Measured properties

[lab-measured] Ag (fcc, self-diffusion, for Ag): activation energy of diffusion = 1.9 eV
[lab-measured] Sn (tetragonal, for Sn, along c, 423 to 496 K): activation energy of diffusion = 1.11 eV
[lab-measured] CaF2 (for Ca, 1073 to 1523 K): activation energy of diffusion = 3.75 eV
[lab-measured] Ag (through the crystal, not grain boundary, for Ag): activation energy of diffusion = 1.9124 eV